Measured properties

Experiments find that Th (α) has a Young's modulus of 72 GPa. Experiment gives SiC (alpha, whisker, along whisker axis, 298 K) a Young's modulus of 483 GPa. Experiments find that Nd has a Young's modulus of 38 GPa. Experiment gives Au (Fm-3m, fcc, average modulus) a Young's modulus of 80 GPa.